Measured properties

In the laboratory, Zn(OH)2 (β, 298.15 K) shows a standard entropy of 81 J/(mol K). According to lab measurements, PrNi5 (298.15 K) has a standard entropy of 230 J/(mol K).